Reported measurements

Experiments find that Li2Mg3Ti4O12 (ceramic, cubic, microwave frequency) has a static permittivity of 20.2. Experiments find that CaTiO3 (ceramic, perovskite, at microwave frequency) has a static permittivity of 160.